formula & method & saturation moment per atom [μB] \\
\hline
MgFe2O4 (Fd-3m, inverse spinel) & experiment & 0.17 \\
Fe0.525Cr0.475 (extrapolated to 0 K) & experiment & 0.98 \\
Co (fcc, total moment, extrapolated to 0 K from data above 722 K, 0 K) & experiment & 1.8 \\
Cr3Te4 (approximate, printed per Cr atom) & experiment & 0.86 \\